Values from experiment

[measured] GaN (film, zincblende): zone-centre LO phonon = 740 cm⁻¹
[measured] ZnSe (F-43m, film): zone-centre LO phonon = 255 cm⁻¹